Experimental results

composition, source, formation enthalpy [kJ/mol]
AgI (298 K), measured, -62
WC (298 K), measured, -40
NaTaCl6 (298 K), measured, -1290
ZrCl4 (monoclinic), measured, -980
"Al2SiO5 (kyanite, 298 K)", measured, -2590
PbO2 (298 K), measured, -272
"Ca3Al2Si3O12 (grossular, 298 K)", measured, -6640
GeSb4Te7, measured, -140
CuTlSe (298 K), measured, -81
Ta2O5 (298 K), measured, -2090
BaI2(H2O)2 (298 K), measured, -1220
"MnO2 (nonstoichiometric compound, 298 K)", measured, -520
"CF0.597 ((C2F)n graphite fluoride, 298 K)", measured, -102
Hg2I2 (298 K), measured, -121
HfPt3 (298 K), measured, -513
"MnO2 (P42/mnm, rutile, 298 K)", measured, -520